{"formula": "Si (p-type, approximate, with Mo, 300 K)", "source": "measured", "Schottky barrier for holes [eV]": 0.42}
{"formula": "AlAs ((100) face, p-type, MBE-grown, with Al)", "source": "measured", "Schottky barrier for holes [eV]": 1.11}
{"formula": "CdTe (interface Fermi level relative to valence band maximum, with Au)", "source": "measured", "Schottky barrier for holes [eV]": 0.73}
{"formula": "BP (p-type, with Au, 300 K)", "source": "measured", "Schottky barrier for holes [eV]": 0.87}
{"formula": "C (Fd-3m, (001) face, diamond, hydrogen-terminated surface, with Al)", "source": "measured", "Schottky barrier for holes [eV]": 0.85}
{"formula": "GaSb (with Au)", "source": "measured", "Schottky barrier for holes [eV]": 0.1}
{"formula": "CdTe (p-type, with Al)", "source": "measured", "Schottky barrier for holes [eV]": 0.54}
{"formula": "Si (thick diode, with Cr)", "source": "measured", "Schottky barrier for holes [eV]": 0.5}
{"formula": "Hg0.7Cd0.3Te (approximate; evaporated Au annealed at 100 C, reacted interface, with Au, 77 K)", "source": "measured", "Schottky barrier for holes [eV]": 0.25}
{"formula": "Si (interface Fermi level relative to valence band maximum, with Al)", "source": "measured", "Schottky barrier for holes [eV]": 0.4}
{"formula": "SiC (P63mc, 4H, p-type, with Ti, 573 K)", "source": "measured", "Schottky barrier for holes [eV]": 1.97}
{"formula": "AgInTe2 (ideality factor above 2.39, with Al)", "source": "measured", "Schottky barrier for holes [eV]": 0.28}
{"formula": "InP (with Au, 300 K)", "source": "measured", "Schottky barrier for holes [eV]": 0.76}
{"formula": "Si (interface Fermi level relative to valence-band maximum, with Al)", "source": "measured", "Schottky barrier for holes [eV]": 0.4}
{"formula": "GaP ((110) face, laterally homogeneous, image-force corrected, with Pt)", "source": "measured", "Schottky barrier for holes [eV]": 0.84}
{"formula": "AlSb (vacuum-cleaved surface, with Au, 77 K)", "source": "measured", "Schottky barrier for holes [eV]": 0.59}
{"formula": "GaN (film, 6.9e+17 carriers per cm³, p-type; CVD monolayer graphene contact annealed at 550 C; thermionic field emission fit, with C)", "source": "measured", "Schottky barrier for holes [eV]": 1.68}
{"formula": "Si (p-type, with CoSi2)", "source": "measured", "Schottky barrier for holes [eV]": 0.43}
{"formula": "GaAs (p-type, with Hf, 300 K)", "source": "measured", "Schottky barrier for holes [eV]": 0.68}
{"formula": "InAs (with Au)", "source": "measured", "Schottky barrier for holes [eV]": 0.47}
{"formula": "Si (typical value, clean interface, zero field, with Au, 300 K)", "source": "measured", "Schottky barrier for holes [eV]": 0.34}
{"formula": "GaAs (film, effective barrier, epitaxial τ MnAl with AlAs interlayer on p-type GaAs, ideality 1.09, with MnAl)", "source": "measured", "Schottky barrier for holes [eV]": 0.55}
{"formula": "MoSe2 (extracted with tunnelling model assuming hole mass 0.64, with Ni)", "source": "measured", "Schottky barrier for holes [eV]": 0.76}
{"formula": "Si (p-type, with La)", "source": "measured", "Schottky barrier for holes [eV]": 0.7}